compound, source, Schottky barrier for electrons [eV]
"GaAs (film, 1e+16 carriers per cm³, MOCVD-grown GaAs, metal deposited in UHV, with Sn)", measured, 0.71